Values from experiment

formula, source, static permittivity
"Ba0.7Sr0.3TiO3 (film, 140 nm thick film, Pt electrodes)", measured, 420
TlCl (long-wave electrical value), measured, 35
"Ca0.5La0.5Zn0.25Ti0.75O3 (ceramic, microwave frequency, sintered at 1550 C)", measured, 50
"Al2O3 (R-3c, corundum, at 1 kHz to 1 GHz, in the basal plane, 293 K)", measured, 9.3
"(Ta2O5)0.92(TiO2)0.08 (film, β-Ta2O5 type, orthorhombic, maximum value, 900 C anneal, on Si with about 2 nm interfacial oxide)", measured, 16
"PbTiO3 (polycrystal, approximate, at 100 kHz, 298 K)", measured, 200
"HIO3 (orthorhombic, free (constant stress), along b)", measured, 8
"Al2O3 (film, solution-processed, annealed at 300 C)", measured, 11.4
"(PbMg0.3333Nb0.6667O3)0.67(PbTiO3)0.33 (poled, free (constant stress), in the basal plane)", measured, 1600
"SiO2 (amorphous, film)", measured, 4.1
"SbSI (approximate, 1-100 kHz, in the basal plane, 298 K)", measured, 25
"Bi4Ti3O12 (ceramic, approximate)", measured, 180
"Al2O3 (R-3c, sapphire, 1 kHz to 1 GHz, in the basal plane, 573 K)", measured, 9.6
"Ba0.6Sr0.4TiO3 (film, perovskite, at 1 GHz, sputtered film)", measured, 554
"SiO2 (amorphous, film, epitaxial deposition process, at 1 MHz)", measured, 3.54
Si (bulk), measured, 11.9
CdTe (300 K), measured, 10.8
"Bi1.92Sr0.08Zn0.64Nb1.36O7 (ceramic, microwave frequency)", measured, 76
"KCl (at 1 MHz, 353 K)", measured, 4.8
"K0.45Na0.55NbO3 (ceramic, orthorhombic perovskite, at 1 kHz, with 0.5 mol% K4CuNb8O23 added, approximate, 298 K)", measured, 330
"SiO2 (amorphous, film, reactively sputtered)", measured, 4
"Li2WO4 (ceramic, microwave frequency)", measured, 5.5
"BaNd2Ti4O12 (ceramic, at 1 MHz)", measured, 92
"Ba0.6Sr0.4TiO3 (film, undoped, at 9.487 GHz, zero bias, on MgO(100))", measured, 742
"AgTa0.57Nb0.43O3 (ceramic, microwave frequency)", measured, 380
"AlN (ceramic, at 1 MHz, translucent commercial grade)", measured, 9.2
"BiB3O6 (C2, α, eps11 component, constant stress, 298 K)", measured, 12
SrSiO3 (approximate value), measured, 7
"Ba3.75Nd9.5Ti18O54 (Pnma, ceramic, at 3 GHz, undoped, ceramic not corrected for porosity)", measured, 78
"BeO (ceramic, at 1 MHz, 99% BeO, 298 K)", measured, 6.8
"Ba2NaNb5O15 (unclamped, along c, 296 K)", measured, 51
"PI3 (at 375 MHz, 293 K)", measured, 3.66